Measured properties

When Ni78Al22 (complex stacking fault, from dislocation dissociation width) is measured, the stacking-fault energy is 0.235 J/m². Researchers measured Al (Fm-3m, fcc) and found that its stacking-fault energy is 0.166 J/m². When Ni (Fm-3m, powder, fcc) is measured, the stacking-fault energy is 0.108 J/m².